Values from experiment

formula, source, pressure derivative of the bulk modulus
"B (α, Vinet fit to 100 GPa)", experimental, 4.2
K (isothermal), experimental, 3.9
"NaCl (isothermal, 298 K)", experimental, 5.8
"MnS2 (powder, hauerite, isothermal)", experimental, 5.4
"Se (isothermal, crystalline, 298 K)", experimental, 5.8
"N2 (cubic δ, high-pressure phase, extrapolated to zero pressure)", experimental, 3.9
Fe, experimental, 6.1
"FeO (wüstite, 298 K)", experimental, 3.8
Fe0.9015Ni0.0985 (α (bcc)), experimental, 5.7
"SiO2 (P42/mnm, stishovite, 298 K)", experimental, 1.7
"Mg2SiO4 (wadsleyite, adiabatic, hydrous with 0.84 wt% H2O, 298 K)", experimental, 4.1
NbO2, experimental, 5
"CsI (CsCl structure, from pressure derivatives of single-crystal elastic constants)", experimental, 5.7
"KMgF3 (perovskite, adiabatic)", experimental, 5
"KCl (Fm-3m, rock salt, adiabatic modulus, 298 K)", experimental, 5.4
GaAs (4-coordinated), experimental, 4.5